Experimental results

formula, source, cohesive energy [kJ/mol]
"Mg (hcp, 0 K)", experimental, 146
"Pt (enthalpy of atomization at 298 K, 298 K)", experimental, 565
"SiO2 (coesite, enthalpy of atomisation from thermochemical data, 298 K)", experimental, 1850
"Bi (heat of atomization at 298 K, 298 K)", experimental, 207
"Co (enthalpy of atomisation at 298 K, not 0 K, 298 K)", experimental, 428
Mn (atomisation enthalpy), experimental, 281
"Cs (atomisation enthalpy at 298 K from standard-state element, 298 K)", experimental, 76
"Bi (atomisation enthalpy at 298 K, 298 K)", experimental, 207
"Sc (standard enthalpy of atomisation, 298 K)", experimental, 378
"Tl (standard enthalpy of atomization at 298 K, 298 K)", experimental, 182
Te (standard enthalpy of atomization), experimental, 197
"U (sublimation enthalpy to atomic gas at 298 K, 298 K)", experimental, 533